Measured properties

In the laboratory, B2O3 (amorphous, glass, 298 K) shows a heat capacity of 62.969 J/(mol K).
According to lab measurements, Si (labelled Cv in source, 300 K) has a heat capacity of 19.9 J/(mol K).
In the laboratory, KCN shows a heat capacity of 65.4 J/(mol K).
In the laboratory, Mg (273 K) shows a heat capacity of 23.5 J/(mol K).
In the laboratory, Sn (α, 298 K) shows a heat capacity of 25.7 J/(mol K).
In the laboratory, Nb (mean over 0-100 C, 273 to 373 K) shows a heat capacity of 24.9 J/(mol K).
In the laboratory, Zn (mean over temperature range, 293 to 373 K) shows a heat capacity of 25.5 J/(mol K).
In the laboratory, Na (bcc, 293 K) shows a heat capacity of 28.16 J/(mol K).
In the laboratory, Si3N4 (298 K) shows a heat capacity of 95.2 J/(mol K).
According to lab measurements, Hg2Cl2 (calomel, tetragonal, 298 K) has a heat capacity of 101.96 J/(mol K).
According to lab measurements, MnO2 (pyrolusite, 298 K) has a heat capacity of 54.76 J/(mol K).
In the laboratory, C (Fd-3m, diamond, natural diamond, 296 K) shows a heat capacity of 6.13 J/(mol K).
According to lab measurements, CaMgSi2O6 (clinodiopside, from fit to calorimetric data, 298 K) has a heat capacity of 167 J/(mol K).
According to lab measurements, Sb2O5 (derived from measurements on two hydrated samples, 300 K) has a heat capacity of 118.1 J/(mol K).
In the laboratory, ZrSiO4 (zircon, 333 K) shows a heat capacity of 112 J/(mol K).
According to lab measurements, CaMgSi2O6 (diopside, 298 K) has a heat capacity of 166.8 J/(mol K).
In the laboratory, Tl shows a heat capacity of 26.6 J/(mol K).
According to lab measurements, Al (99.5% purity) has a heat capacity of 24.3 J/(mol K).
In the laboratory, Au (pure, 291 K) shows a heat capacity of 25.57 J/(mol K).
In the laboratory, Cu2Te (298.15 K) shows a heat capacity of 75.8 J/(mol K).
In the laboratory, CeVO3 (298 K) shows a heat capacity of 108.6 J/(mol K).
In the laboratory, Pr (293 K) shows a heat capacity of 27.1 J/(mol K).
In the laboratory, Mn (Fm-3m, γ, fcc) shows a heat capacity of 27.6 J/(mol K).
In the laboratory, P4O10 (298 K) shows a heat capacity of 204.94 J/(mol K).
In the laboratory, Pd (mean, 99.5% commercial purity, 273 to 373 K) shows a heat capacity of 25.8 J/(mol K).
In the laboratory, Mo2C (hexagonal, 293 K) shows a heat capacity of 69.3 J/(mol K).
In the laboratory, Na3VO4 (295.99 K) shows a heat capacity of 164.6 J/(mol K).
In the laboratory, CaMg(CO3)2 (R-3, dolomite, mean over 32-212 F, 273 to 373 K) shows a heat capacity of 171 J/(mol K).
In the laboratory, As4Se3 (298.15 K) shows a heat capacity of 172.5 J/(mol K).
In the laboratory, V (273 K) shows a heat capacity of 23.9 J/(mol K).
According to lab measurements, KIO3 (P1, triclinic, 298 K) has a heat capacity of 106.4 J/(mol K).
In the laboratory, UO3 (β, 298.15 K) shows a heat capacity of 81.34 J/(mol K).